Experimental results

| composition | reflectance [%], measured |
|---|---|
| Co2CuS4 (carrollite, approximate, visible light) | 43 |
| InAs (at 826.6 nm, calculated from measured dielectric constants) | 33.7 |
| Tl2Sb6As4S16 (Pna21, at 700 nm, pierrotite, R1, lower reflectance of polished section) | 26.7 |
| Pt (at 1500 nm) | 80.6 |
| Ag2Hg3 (Im-3m, at 580 nm, moschellandsbergite (γ-phase silver amalgam), cubic) | 77.3 |
| Cu (film, at 284 nm) | 33 |
| Pd (at 2000 nm) | 81 |
| Mo (at 4000 nm) | 91 |
| Al (film, at 650 nm, freshly evaporated mirror coating, normal incidence) | 90.5 |
| CsBr (at 121200 nm, reststrahlen peak maximum, 298 K) | 88 |
| CuFe2S3 (Pnma, at 580 nm, cubanite, R1, polished section) | 38.3 |
| Ag (at 250 nm) | 25 |
| CdS (at 39900 nm, reststrahlen peak maximum, 298 K) | 91 |
| Cu (at 600 nm) | 94 |
| Rh (at 400 nm) | 70 |
| Bi2Te2S (R-3m, at 400 nm, tetradymite, R2, higher of the two polarised reflectances) | 52.7 |